Laboratory data

By experiment, one obtains for W ((001) face) a work function of 4.52 eV.

By experiment, one obtains for Cr3B4 (extrapolated to 0 K from linear high-temperature dependence) a work function of 3.12 eV.

By experiment, one obtains for Th (Richardson-Dushman fit) a work function of 3.4 eV.

Measurements on SiC yield a work function of 4.4 eV.

Measurements on V2O3 (film, polycrystalline) yield a work function of 4.9 eV.

Measurements on Co yield a work function of 4.92 eV.

By experiment, one obtains for W ((433) face) a work function of 4.2 eV.

Measurements on Mn (clean surface in vacuum) yield a work function of 4.15 eV.

By experiment, one obtains for CuSbS2 a work function of 4.86 eV.

Measurements on In4Sn3O12 (film, 1e+21 carriers per cm³, sputtered at room temperature, degenerate n-type, 298 K) yield a work function of 4.8 eV.

By experiment, one obtains for LaB6 ((346) face) a work function of 2.41 eV.

By experiment, one obtains for Nd2O3 (effective work function, 1700 K) a work function of 3.3 eV.

By experiment, one obtains for Ti (α) a work function of 4 eV.

By experiment, one obtains for Pt ((011) face, clean surface) a work function of 5.5 eV.

By experiment, one obtains for Ta (Richardson fit, A = 60.2 A/cm2/K2) a work function of 4.0674 eV.

Measurements on Ta ((112) face) yield a work function of 4.4 eV.

Measurements on K (one particular crystal face) yield a work function of 2.4 eV.

By experiment, one obtains for Al2O3 (effective work function at T, 1400 K) a work function of 4.4 eV.

By experiment, one obtains for Cu (mean of literature values) a work function of 4.47 eV.

Measurements on Zn yield a work function of 4.2 eV.

Measurements on C (P63/mmc, (001) face, graphite) yield a work function of 4.7 eV.

Measurements on Pt (polycrystal, Richardson value with fitted prefactor) yield a work function of 5.3 eV.

Measurements on C yield a work function of 4.62 eV.

Measurements on Pb (polished solid, laser-cleaned, at 1 MV/m field, not Schottky-corrected, 298 K) yield a work function of 3.93 eV.

By experiment, one obtains for Bi (flagged relatively uncertain) a work function of 4.22 eV.

By experiment, one obtains for LaB6 ((110) face, Richardson work function, 1200 to 1650 K) a work function of 2.68 eV.

By experiment, one obtains for U (film, evaporated film) a work function of 3.63 eV.

By experiment, one obtains for Ni ((111) face, fcc) a work function of 5.22 eV.

Measurements on Ta (polycrystal, outgassed and annealed at high temperature in high vacuum) yield a work function of 4 eV.

By experiment, one obtains for Zn (P63/mmc, polycrystal, hcp) a work function of 4.24 eV.

Measurements on HfC ((100) face, cold field emission tip, from FN slope and energy distribution) yield a work function of 3.26 eV.

Measurements on W ((100) face, Richardson value, A = 105 A/cm2/K2) yield a work function of 4.52 eV.